Measured properties

Experiments find that GdC2 has a Néel temperature of 43 K.
Experiments find that CePdAl has a Néel temperature of 2.73 K.
Experiment gives Mn3Zn0.41Ag0.41N (antiperovskite) a Néel temperature of 220 K.
Experiment gives Pu2C3 a Néel temperature of 120 K.
Experiments find that CrH0.94 has a Néel temperature of 218 K.
Experiment gives MnO2 (P42/mnm, rutile (β)) a Néel temperature of 92.12 K.
Experiments find that LiFePO4 (Pnma, olivine) has a Néel temperature of 52 K.
Experiment gives Mn3PdN a Néel temperature of 283 K.
Experiments find that FeSn (P6/mmm, B35) has a Néel temperature of 368 K.
Experiments find that Mn (α-Mn) has a Néel temperature of 95 K.
Experiment gives NdB6 a Néel temperature of 8.4 K.
Experiments find that Sm3Ga5O12 (ceramic, garnet, sintered sample) has a Néel temperature of 0.921 K.